compound, source, activation energy of diffusion [kJ/mol]
"LiNbO3 (into Z-cut crystal, for Zr, along c, 1273 to 1373 K)", measured, 378
"UO2 (fluorite, approximate, low temperature, interstitial mechanism, for O)", measured, 117
"Ag0.5152Mg0.4848 (polycrystal, for Ag, 773 to 973 K)", measured, 165.4
"Al0.4748Zn0.5252 (polycrystal, for Zn, 585 to 782 K)", measured, 100.53
"Mg2SiO4 (Pnma, forsterite, 18O tracer, for O, 1745 to 2007 K)", measured, 416
"AgI (α, for I)", measured, 61
"Al2O3 (ceramic, tritium, Lucalox ceramic, for H, 873 to 1273 K)", measured, 174.72
"Cd (for Au, along c, 453 to 578 K)", measured, 106.6
"Al (for Cu, 648 to 892 K)", measured, 138.2
"MgO (for Mg, 1673 to 1873 K)", measured, 323
"Cu (for Ni, 1128 to 1328 K)", measured, 232.8
"Pu (ε, for Pu, 800 to 900 K)", measured, 77.4